Experimental results

| compound | density [g/cm³], measured |
|---|---|
| Si3N4 (ceramic, hot pressed) | 3.18 |